{"formula": "AgI (for Ag)", "source": "experimental", "Frenkel pair formation energy [kJ/mol]": 58}